CdTe (cubic (Td)) was studied experimentally, and its electron mass equals 0.1 m_e. PbSe (band edge, L valley, T <= 8 K, transverse) was studied experimentally, and its electron mass equals 0.04 m_e.